Al2O3 (R-3c, corundum, 298 K) by measurement -> elastic constant C12 165 GPa
Pd (fcc) by measurement -> elastic constant C12 176 GPa
CoO by measurement -> elastic constant C12 144 GPa
AlAs by measurement -> elastic constant C12 57 GPa
GaN (hexagonal) by measurement -> elastic constant C12 145 GPa
(Fe0.52Ca0.01Mn0.46)3Al2Si3O12 (Ia-3d, garnet) by measurement -> elastic constant C12 111 GPa
RbMnF3 (300 K) by measurement -> elastic constant C12 42 GPa
CaMoO4 by measurement -> elastic constant C12 69 GPa
GaSb (302 K) by measurement -> elastic constant C12 41 GPa
NaCl (290 K) by measurement -> elastic constant C12 13 GPa
Cr by measurement -> elastic constant C12 67 GPa
Al2O3 (sapphire, synthetic, 293 K) by measurement -> elastic constant C12 164 GPa
CaO (150 K) by measurement -> elastic constant C12 63 GPa
Cu0.96Ga0.04 by measurement -> elastic constant C12 121 GPa
SiO2 (quartz, 298 K) by measurement -> elastic constant C12 7 GPa
Fe (373 K) by measurement -> elastic constant C12 132 GPa
NaI (cubic, 298 K) by measurement -> elastic constant C12 9 GPa
Rb (298 K) by measurement -> elastic constant C12 2.4 GPa
MgAl2O4 (spinel, 500 K) by measurement -> elastic constant C12 164 GPa
CaSO4(H2O)2 by measurement -> elastic constant C12 41 GPa
GaP (cubic) by measurement -> elastic constant C12 62 GPa
Ge (300 K) by measurement -> elastic constant C12 44 GPa
InSb by measurement -> elastic constant C12 38 GPa
MgO(Al2O3)2.61 (spinel) by measurement -> elastic constant C12 154 GPa